Reported measurements

Task: give the experimental result for Sm (at low temperature).
Answer: magnetic order antiferromagnetic